Values from experiment

Experiments find that KBr (along <110>) has a Knoop hardness of 5.9 kgf/mm².
Experiments find that SiC (25 g load, orientation-dependent) has a Knoop hardness of 2880 kgf/mm².
Experiments find that BN (F-43m, cubic, load 0.1 kgf) has a Knoop hardness of 4700 kgf/mm².
Experiments find that ZrSiO4 (I41/amd, zircon, approximate) has a Knoop hardness of 1340 kgf/mm².
Experiment gives HfC (293 K) a Knoop hardness of 2500 kgf/mm².
Experiments find that NaCl has a Knoop hardness of 17 kgf/mm².
Experiment gives ZrO2 (ceramic, tetragonal, 100 g load) a Knoop hardness of 1600 kgf/mm².
Experiments find that SrTiO3 has a Knoop hardness of 595 kgf/mm².
Experiment gives NaCl (along [110]) a Knoop hardness of 15.2 kgf/mm².
Experiments find that Si3N4 (P31c, trigonal) has a Knoop hardness of 2200 kgf/mm².
Experiment gives MnS ((100) face, α, along = long axis of indent, along [010], 203 K) a Knoop hardness of 170 kgf/mm².
Experiment gives SiC (CVD) a Knoop hardness of 2500 kgf/mm².
Experiments find that LiF (Fm-3m, (110) face, rocksalt, along [001]) has a Knoop hardness of 87 kgf/mm².
Experiments find that SiC (F-43m, (111) face, cubic (β), 100 g load, indenter parallel to edge, natural face, frequent cracking) has a Knoop hardness of 2758 kgf/mm².
Experiment gives SiC (black SiC, 100 g load) a Knoop hardness of 2960 kgf/mm².
Experiment gives CaCO3 (R-3c, calcite) a Knoop hardness of 130 kgf/mm².